BaGa2SnSe6 is known to have a band gap of 1.95 eV.

For MnSe, the band gap is about 2.5 eV.